Measured properties

Fe4N (cubic) | measured | Curie temperature 769 K
Fe88B12 (amorphous) | measured | Curie temperature 509 K
Fe23B6 | measured | Curie temperature 698 K
MnFeCrO4 (Fd-3m, spinel) | measured | Curie temperature 375 K
Sr2Zn2Fe28O46 (X-type hexaferrite) | measured | Curie temperature 703 K
Ti0.98Fe0.02O2 (film, dilute magnetic oxide thin film) | measured | Curie temperature 300 K
NiFe2O4 (Fd-3m, ceramic, spinel, ferrite phase in PZT composite) | measured | Curie temperature 850 K
NpFe4P12 (Im-3, filled skutterudite) | measured | Curie temperature 23 K
CrO2 (P42/mnm, rutile) | measured | Curie temperature 391 K
Mn4N (ε) | measured | Curie temperature 748 K
NdFe10.5V1.5 (I4/mmm, ThMn12 type) | measured | Curie temperature 600 K
Gd0.75Tb0.20Nd0.05 | measured | Curie temperature 267 K
Fe3O4 | measured | Curie temperature 860 K
La0.5Ca0.5MnO3 (ferromagnetic only above the Néel temperature) | measured | Curie temperature 225 K
SrCoO3 (perovskite) | measured | Curie temperature 280 K
Mn1.09Co0.91Ge (second-order transition, in 0.1 T) | measured | Curie temperature 282 K
ErCo0.3Al1.7 | measured | Curie temperature 24 K
Fe4N (perovskite type) | measured | Curie temperature 761 K
ErRh4B4 (magnetic ordering that destroys superconductivity) | measured | Curie temperature 0.9 K
SmFe2H4 (nominal hydrogen content) | measured | Curie temperature 333 K
La1.2Sr1.5Ca0.3Mn1.99Cr0.01O7 (3D ferromagnetic ordering) | measured | Curie temperature 84 K
La0.7Sr0.3MnO3 | measured | Curie temperature 365 K
Co1.1Fe1.8Ti0.1O4 | measured | Curie temperature 755 K
CrO2 | measured | Curie temperature 389.5 K